Experimental results

In the laboratory, BeO (bromellite, in the basal plane) shows a static permittivity of 6.82.